VO (cubic) | experimental | unit cell a = 4.108 Å